Experimental results

- Al2O3 (polycrystal, minimum versus grain size, 50 um grains, 0.1 kg load, 298 K): Knoop hardness (experimental) 24 GPa
- Mo2B5: Knoop hardness (experimental) 24 GPa
- WB: Knoop hardness (experimental) 26 GPa
- B4C (ceramic, 40 N load, some free carbon present): Knoop hardness (experimental) 19 GPa
- SiC (ceramic, mixed 4H and 6H, 2000 g load, 1 wt% C added, 0.22 wt% O in powder): Knoop hardness (experimental) 21 GPa
- Al23O27N5 (ceramic, γ-AlON, cubic spinel structure, 200 g load): Knoop hardness (experimental) 18 GPa
- TiN (film, 5.0 um ion-beam-assisted film on high-speed steel, 20 g load): Knoop hardness (experimental) 36 GPa
- LiTaO3 ((01-10) face, long edge of indenter along [11-20], along [11-20], 298 K): Knoop hardness (experimental) 6.6 GPa